By experiment, one obtains for K4Sn4Se10(H2O)4.5 (rhombohedral, calculated from lattice parameters) a density of 3.5 g/cm³.
Measurements on K (cubic, 293 K) yield a density of 0.86 g/cm³.
Measurements on NaBr (B1) yield a density of 3.202 g/cm³.
Measurements on Be3Al2(SiO3)6 (P6/mcc, beryl, natural emerald, Chivor, Colombia) yield a density of 2.69 g/cm³.
Measurements on InLaS3 (Pbam, orthorhombic, directly measured density) yield a density of 4.65 g/cm³.
By experiment, one obtains for SiO2 (low cristobalite, tetragonal) a density of 2.32 g/cm³.
Measurements on Mn5(SiO4)2(OH)2 (P21/c, alleghanyite, natural, X-ray density) yield a density of 3.96 g/cm³.
By experiment, one obtains for SiC (theoretical (fully dense)) a density of 3.17 g/cm³.
Measurements on AlNbTiV (bcc) yield a density of 5.5 g/cm³.
By experiment, one obtains for Hf (contains 0.72% Zr, 293 K) a density of 13.09 g/cm³.
Measurements on C0.70H0.27 (amorphous, film, hydrogenated amorphous carbon, PECVD above 500 C, low ion energy, sp2 rich; composition in atomic fractions, 3% unassigned) yield a density of 1.44 g/cm³.
By experiment, one obtains for (Br2BNPCl3)2 (orthorhombic) a density of 2.624 g/cm³.